{"formula": "Mg2SiO4 (forsterite, along [001])", "source": "measured", "longitudinal speed of sound [km/s]": 8.5}
{"formula": "Mg1.8544Fe0.1456SiO4 (olivine, along [100])", "source": "measured", "longitudinal speed of sound [km/s]": 9.9}
{"formula": "Na0.5K0.5NbO3 (poled, along poling axis)", "source": "measured", "longitudinal speed of sound [km/s]": 6.9}
{"formula": "ZnS (cubic, along [111], 300 K)", "source": "measured", "longitudinal speed of sound [km/s]": 5.7}
{"formula": "W (bulk (plate) velocity, drawn)", "source": "measured", "longitudinal speed of sound [km/s]": 5.4}
{"formula": "NaF (along [110])", "source": "measured", "longitudinal speed of sound [km/s]": 5.6}
{"formula": "ZnS", "source": "measured", "longitudinal speed of sound [km/s]": 5.5}
{"formula": "CaGeO3 (polycrystal, garnet, sample density 4.35 g/cm3)", "source": "measured", "longitudinal speed of sound [km/s]": 7}
{"formula": "KH2PO4 (tetragonal, along [100], 293 K)", "source": "measured", "longitudinal speed of sound [km/s]": 5.5}
{"formula": "CaWO4 (tetragonal, Hill average of single-crystal elastic constants, 293 K)", "source": "measured", "longitudinal speed of sound [km/s]": 4.7}
{"formula": "Yb", "source": "measured", "longitudinal speed of sound [km/s]": 1.9}
{"formula": "MnO (isotropic average from elastic moduli, 500 K)", "source": "measured", "longitudinal speed of sound [km/s]": 6.6}
{"formula": "TeO2 (P41212, paratellurite, along [110])", "source": "measured", "longitudinal speed of sound [km/s]": 4.2}
{"formula": "Y3Al5O12 (Ia-3d, along [110], 300 K)", "source": "measured", "longitudinal speed of sound [km/s]": 8.6}
{"formula": "Al2O3 (ceramic, sample density 3.95 g/cm3)", "source": "measured", "longitudinal speed of sound [km/s]": 11}
{"formula": "SiO2 (amorphous, hypersonic, at 19.3 GHz, 296 K)", "source": "measured", "longitudinal speed of sound [km/s]": 5.9}
{"formula": "Al2SiO5 (Pnnm, andalusite, Hill average from single-crystal elastic constants, 298 K)", "source": "measured", "longitudinal speed of sound [km/s]": 9.7}
{"formula": "InSb (along [111], 293 K)", "source": "measured", "longitudinal speed of sound [km/s]": 3.9}
{"formula": "Cu0.7Zn0.3 (298 K)", "source": "measured", "longitudinal speed of sound [km/s]": 4.7}
{"formula": "KI (hypersonic, angular frequency about 2pi x 10^9 /s, along [101])", "source": "measured", "longitudinal speed of sound [km/s]": 2.5}
{"formula": "NaAl11O17 (β-alumina, 1 GHz, low temperature, in the basal plane)", "source": "measured", "longitudinal speed of sound [km/s]": 10}
{"formula": "Ca3Al2(SiO4)3 (Ia-3d, grossular garnet, isotropic average from elastic moduli, 1300 K)", "source": "measured", "longitudinal speed of sound [km/s]": 8.9}
{"formula": "Fe2.28Mg0.63Ca0.09Al2Si3O12 (Ia-3d, polycrystal, garnet, Hill average from single-crystal data)", "source": "measured", "longitudinal speed of sound [km/s]": 8.5}
{"formula": "SiO2 (amorphous, fused silica)", "source": "measured", "longitudinal speed of sound [km/s]": 5.8}